Experimental results

As measured, Cu2S (γ (chalcocite), indirect, converted from CdS, transmission and reflection, along c) is found to have an optical gap of 1.4 eV.
ZnO (P63mc, powder, wurtzite, initial powder before high-pressure torsion, diffuse reflectance) was studied experimentally, and its optical gap equals 3.1 eV.
GaP (film, microcrystalline, partially disordered, optical absorption) was studied experimentally, and its optical gap equals 2.2 eV.
SrBi2O6 (diffuse reflectance) was studied experimentally, and its optical gap equals 2.0 eV.
SbI3 (absorption edge, 40 um thick, optical transmission, 298 K) was studied experimentally, and its optical gap equals 2.12 eV.
As measured, Lu2SiO5 (C2/c, monoclinic C2/c, Ce-doped, (31-1) plate, linear extrapolation of absorption edge, optical transmission, 298 K) is found to have an optical gap of 6.19 eV.
As measured, SnO2 (tetragonal, along c, 298 K) is found to have an optical gap of 3.95 eV.
(Ta2O5)0.85(TiO2)0.15 (film, crystalline, sputtered at 873 K substrate temperature, optical transmittance) was studied experimentally, and its optical gap equals 4.38 eV.
Si0.92H0.08 (amorphous, film, a-Si:H, 8 at.% H, reactively sputtered) was studied experimentally, and its optical gap equals 1.68 eV.
As measured, BaSn(PO4)2 (C2/m, UV absorption edge, UV-Vis absorption) is found to have an optical gap of 3.65 eV.
As measured, AlN (P63mc, wurtzite, lowest free exciton transition energy, E parallel to c, not corrected for exciton binding, spectroscopic ellipsometry, along c, 298 K) is found to have an optical gap of 5.97 eV.
As measured, Cd2GeO4 (amorphous, film, Tauc gap, degenerate n-type, optical absorption, 298 K) is found to have an optical gap of 3.4 eV.